As measured, DyH2 (fcc) is found to have a unit cell of a = 5.201 Å.